Reported measurements

formula & method & unit cell \\
\hline
NaCrSe2 (R-3m, α-NaFeO2 type, hexagonal axes) & experiment & c = 20.48 Å \\
CuAl6(PO4)4(OH)8(H2O)4 (turquoise) & experiment & a = 7.48 Å, b = 9.95 Å, c = 7.69 Å \\
ErAs (Fm-3m, NaCl type) & experiment & a = 5.75 Å \\
O2SbF6 (cubic) & experiment & a = 10.132 Å \\
Tl (α, hexagonal) & experiment & a = 3.45 Å, c = 5.52 Å \\
Xe (Fm-3m, fcc, 4.2 K) & experiment & a = 6.132 Å \\
Fe (Im-3m, bcc, zero-solute term of lattice expansion relation, 298 K) & experiment & a = 2.866 Å \\
Ti0.6Rh0.4 (Pm-3m, CsCl type, annealed 800 to 1200 C) & experiment & a = 3.121 Å \\
NpCo2Ge2 (I4/mmm, ThCr2Si2 type) & experiment & c = 9.556 Å \\
CaAl3(PO4)(SO4)(OH)6 (R-3m, woodhouseite) & experiment & a = 6.961 Å, c = 16.27 Å \\
CeS (Fm-3m, NaCl type) & experiment & a = 5.778 Å \\
Ca14Si19 (R-3c) & experiment & a = 8.679 Å, c = 68.53 Å \\
SiO2 (α-quartz) & experiment & a = 4.91 Å, c = 5.41 Å \\
SrIr0.5Ru0.5O3 (orthorhombic) & experiment & a = 5.58 Å, b = 5.55 Å, c = 7.84 Å \\
PuIr2 (Fd-3m, MgCu2 type) & experiment & a = 7.512 Å \\
VCrWO6 (P42/mnm) & experiment & a = 4.595 Å, c = 8.884 Å \\
CsMnF4 (P4/nmm, powder, 298 K) & experiment & a = 7.944 Å, c = 6.338 Å \\
CeMo6Se8 (R-3, rhombohedral, hexagonal axes) & experiment & a = 9.49 Å, c = 11.98 Å \\
Ca(UO2)2V2O8(H2O)4.5 (meta-tyuyamunite, approximately 4.5 H2O) & experiment & a = 10.63 Å, b = 8.36 Å, c = 16.96 Å \\
MgAl2O4 (Fd-3m, spinel, synthetic, 299 K) & experiment & a = 8.083 Å \\
MoB2 (P6/mmm, AlB2 type, high-temperature form) & experiment & a = 3.05 Å, c = 3.113 Å \\
Rb2O (Fm-3m, fluorite) & experiment & a = 6.74 Å \\
SiAs (GaTe type) & experiment & a = 15.98 Å, b = 3.668 Å, c = 9.529 Å \\
Ni3S2 (heazelwoodite, rhombohedral) & experiment & a = 5.746 Å, c = 7.134 Å \\
Cd (P63/mmc, hcp, along a) & experiment & a = 2.979 Å \\
Ti5Sn3 & experiment & a = 8.049 Å, c = 5.454 Å \\
CeCO3F (P-62c, bastnäsite, natural mineral, mixed rare earths) & experiment & c = 9.774 Å \\
Na4Cu3(B2P4O15(OH)2)(HPO4)2 (monoclinic) & experiment & a = 17.477 Å, b = 5.101 Å, c = 22.437 Å \\
NiAs2 (orthorhombic) & experiment & a = 5.752 Å, b = 5.822 Å, c = 11.42 Å \\
FeO (face-centred cubic) & experiment & a = 4.332 Å \\
SnBr2 (P63/m, hexagonal) & experiment & a = 12.282 Å, c = 4.357 Å \\
Pb8Ca2(PO4)4(SiO4)2 (P63/m, apatite) & experiment & a = 9.734 Å, c = 7.203 Å \\